Reported measurements

formula	Vickers hardness (experimental) [GPa]
Si ((100) face)	11
Al2O3 (ceramic, 1000 g load, 99.5% alumina, >99% dense, microwave-annealed 1400 C, 30 mm tile)	12.73
Rh (99.6% pure, vacuum annealed 1.5 h at 1600 C, 293 K)	1.25
GaAs ((111) face, 50 g load)	7